Experiments find that PbMoO4 (I41/a, along c) has a linear thermal expansion coefficient of 25 10⁻⁶/K.

Experiments find that Dy (hcp) has a linear thermal expansion coefficient of 9.9 10⁻⁶/K.